For Y2S3, the band gap is 2.58 eV.

It takes about 1.0 eV to lift an electron across the band gap of YbS.

The band gap in Tl2SnS3 amounts to 1.44 eV.

It takes about 2.32 eV to lift an electron across the band gap of Ca2SnS4.